Experimental results

formula	formation enthalpy (measured) [kJ/mol]
HgO (montroydite (red), 298 K)	-90.81
Ag2O (298 K)	-30.56